Re | experimental | resistivity 20.8 μΩ cm